Experimental results

Measurements on Al2CuMg (S phase) yield a unit cell of a = 4 Å, b = 9.23 Å, c = 7.14 Å.
Measurements on TlCl (Pm-3m, CsCl type) yield a unit cell of a = 3.85 Å.